Values from experiment

Measurements on LiNbO3 (R3c, r13, unclamped, corrected for piezoelectric strain) yield a Pockels coefficient of 9.4 pm/V.

By experiment, one obtains for KNbO3 (at 633 nm, r51, low frequency, unclamped) a Pockels coefficient of 105 pm/V.